Laboratory data

H2O (ice) by measurement -> mean surface energy 0.1 J/m²